{"formula": "Li2O (298.15 K)", "source": "measured", "standard entropy [J/(mol K)]": 37.61}
{"formula": "VO2Cl (298 K)", "source": "measured", "standard entropy [J/(mol K)]": 96.3}
{"formula": "C (Fd-3m, diamond, 298.15 K)", "source": "measured", "standard entropy [J/(mol K)]": 2.38}
{"formula": "NaF (villiaumite)", "source": "measured", "standard entropy [J/(mol K)]": 51.3}